Measured properties

Task: give the experimental result for LiNbO3 (ferroelectric, shorter of two Li-O distances in octahedron, for Li-O, 297 K).
Answer: bond length 2.1 Å

Q: What bond length has been measured for I2Sb2F11 (terminal F, for Sb-F)?
A: 1.9 Å.

Task: give the experimental result for CeNiSi2 (Cmcm, CeNiSi2 type, for Ce-Si).
Answer: bond length 3.1 Å

Task: give the experimental result for PCl5 (CsCl type, in tetrahedral PCl4+ ion, for P-Cl).
Answer: bond length 2 Å

Task: give the experimental result for Fe3(PO4)2(H2O)4 (ludlamite, water H2O(6), second H, for O-H, 4.2 K).
Answer: bond length 0.99 Å

Q: What bond length has been measured for Ca0.922Ba0.300Mn0.923In1.570(PO4)3 (alluaudite type, mean of 4, P1 site, for P-O)?
A: 1.5 Å.

Task: give the experimental result for NiSi (Pnma, MnP type, for Ni-Si).
Answer: bond length 2.3 Å

Q: What bond length has been measured for Y2O3 (cubic, low-symmetry Y site, shortest bond, for Y-O)?
A: 2.2 Å.